Measured properties

By experiment, one obtains for SnS2 (berndtite (beta)) a density of 4.46 g/cm³.
Measurements on Ag3SbS3 (pyrargyrite) yield a density of 5.79 g/cm³.
Measurements on Re (hexagonal, 298 K) yield a density of 20.8 g/cm³.
Measurements on KCr(SO4)2(H2O)12 (Pa-3, alum, cubic) yield a density of 1.813 g/cm³.